Values from experiment

According to lab measurements, Cu (at 0.49-0.72 of melting point, for Au) has an activation energy of diffusion of 2 eV.
In the laboratory, Sn (tetragonal, self-diffusion, for Sn, in the basal plane) shows an activation energy of diffusion of 1 eV.
In the laboratory, Si (neutral-vacancy component, for Al) shows an activation energy of diffusion of 3.4 eV.
According to lab measurements, Ti (β, for N, 1173 to 1843 K) has an activation energy of diffusion of 1.5 eV.
In the laboratory, KCl (Ce3+ diffusant, surface source, concentration independent, for Ce, 773 to 973 K) shows an activation energy of diffusion of 1 eV.
According to lab measurements, Ni (0-4 at.% Mn, for Mn, 1373 to 1573 K) has an activation energy of diffusion of 3 eV.
According to lab measurements, Si0.7Ge0.3 (for Sb) has an activation energy of diffusion of 3.9 eV.
According to lab measurements, Hg0.8Cd0.2Te (fast component, interstitial branch at high Hg pressure (1 atm), for Hg, 623 to 773 K) has an activation energy of diffusion of 0.61 eV.
According to lab measurements, Ta (Im-3m, bcc, self-diffusion, component assigned to monovacancy mechanism, for Ta) has an activation energy of diffusion of 4.3 eV.
In the laboratory, GaAs (acceptor dopant, for Zn) shows an activation energy of diffusion of 2.5 eV.
According to lab measurements, TiO2 (P42/mnm, rutile, volume diffusion in bulk, for O) has an activation energy of diffusion of 2.6 eV.
According to lab measurements, Fe (dilute, for Cr, 1184 to 1665 K) has an activation energy of diffusion of 2.7 eV.
According to lab measurements, CdTe (In/Cd source, for In, 773 to 1073 K) has an activation energy of diffusion of 1.8 eV.
According to lab measurements, GaAs (apparent activation energy, for O) has an activation energy of diffusion of 1.1 eV.
According to lab measurements, GaAs (undoped, excess As pressure, for Sn) has an activation energy of diffusion of 3.3 eV.
In the laboratory, Cu (mono-vacancy contribution, from analysis of several experimental data sets, for Cu) shows an activation energy of diffusion of 2 eV.
In the laboratory, Ta (effective, alloy with 1 at.% D and 0.41 at.% N, for D, 210 to 300 K) shows an activation energy of diffusion of 0.16 eV.
In the laboratory, GaAs (for Tm, 700 to 1250 K) shows an activation energy of diffusion of 1 eV.
According to lab measurements, Au (for Au) has an activation energy of diffusion of 1.9 eV.
In the laboratory, Zn (dilute, for Cu, along c, 611 to 688 K) shows an activation energy of diffusion of 1.3 eV.
In the laboratory, Pb (for Pb) shows an activation energy of diffusion of 1.2 eV.
According to lab measurements, TiAl (P4/mmm, L1_0, for Ti) has an activation energy of diffusion of 2.6 eV.
In the laboratory, CuI (γ, for I, 623 to 643 K) shows an activation energy of diffusion of 2 eV.
In the laboratory, Si (intrinsic diffusion, average of several experimental sources, for P) shows an activation energy of diffusion of 3.7 eV.